Experiments find that CeO2 (cubic, approximate) has a melting point of 2600 °C.
Experiment gives Pd2As (congruent) a melting point of 760 °C.
Experiment gives K3GdF6 (congruent) a melting point of 997 °C.
Experiments find that Cu (oxygen-free copper, commercial sheet) has a melting point of 1083 °C.
Experiments find that CoIn2 has a melting point of 550 °C.
Experiments find that TlPbI3 (perovskite-like) has a melting point of 346 °C.
Experiments find that Cr4B has a melting point of 1680 °C.
Experiments find that As (α (grey), hexagonal, under 3.6 MPa pressure, sublimes at ambient) has a melting point of 817 °C.
Experiments find that Co2Si has a melting point of 1332 °C.
Experiments find that CsI (Tl-doped) has a melting point of 620 °C.
Experiment gives Nb a melting point of 2470 °C.
Experiments find that BaBi2B4O10 has a melting point of 730 °C.
Experiment gives LaAg3 a melting point of 955 °C.
Experiment gives CeCu2Si2 (I4/mmm, ThCr2Si2 type) a melting point of 1540 °C.
Experiment gives Na2Ge2Se5 (congruent) a melting point of 576 °C.
Experiments find that Ce has a melting point of 795 °C.
Experiment gives RbUF5 a melting point of 735 °C.
Experiments find that CrCl3 (trigonal, approximate) has a melting point of 1150 °C.
Experiment gives HgS (metacinnabar) a melting point of 825 °C.
Experiments find that LiNH2 has a melting point of 375 °C.
Experiments find that CuCl has a melting point of 423 °C.
Experiments find that Cr2O3 (reported values scatter from 1990 C upward) has a melting point of 2440 °C.
Experiment gives AuMnSb (F-43m, AgAsMg type, congruent or incongruent not established) a melting point of 525 °C.
Experiment gives ThGe1.5 (distorted AlB2 type) a melting point of 1700 °C.
Experiments find that ScF3 has a melting point of 1515 °C.
Experiments find that K3AlF6 has a melting point of 995 °C.
Experiments find that Au0.572Ag0.378Pt0.050 has a melting point of 1100 °C.
Experiments find that LuI3 has a melting point of 1045 °C.
Experiment gives CdIn2Se4 (incongruent (peritectic)) a melting point of 915 °C.
Experiment gives Al18B4O33 (congruent) a melting point of 1965 °C.
Experiments find that MnCl2 has a melting point of 654 °C.
Experiment gives FeSi2 a melting point of 1220 °C.